In the laboratory, C (graphite, liquid metal, with Ce, 1363 K) shows a work of adhesion of 1.53 J/m². In the laboratory, Pd (liquid metal, with Hg, 298 K) shows a work of adhesion of 0.72 J/m². According to lab measurements, C ((111) face, diamond, liquid metal, natural face, roughness Ra 0.010-0.013 um, with Au, 1373 K) has a work of adhesion of 0.149 J/m². In the laboratory, CoO (liquid metal, with Co) shows a work of adhesion of 3.18 J/m². In the laboratory, TiO0.86 (liquid metal, with Cu, 1423 K) shows a work of adhesion of 1.7 J/m². In the laboratory, BN (cubic, liquid metal, with Cu, 1373 K) shows a work of adhesion of 0.36 J/m². According to lab measurements, C (graphite, liquid alloy, with Cu0.76Mn0.24, 1473 K) has a work of adhesion of 1.78 J/m². In the laboratory, BN (F-43m, polycrystal, cubic, liquid metal, high pressure high temperature contact, from solidified droplets, with Ag) shows a work of adhesion of 0.18 J/m². According to lab measurements, B4C (liquid metal, with Cu, 1373 K) has a work of adhesion of 0.38 J/m². In the laboratory, BeO (liquid metal, with Fe, 1820 K) shows a work of adhesion of 0.3 J/m². In the laboratory, C (diamond, liquid metal, with Pb, 1273 K) shows a work of adhesion of 0.263 J/m². According to lab measurements, BN (cubic, liquid alloy, Cu + 10 wt.% Sn, in vacuum, with Cu0.944Sn0.056, 1223 K) has a work of adhesion of 0.29 J/m².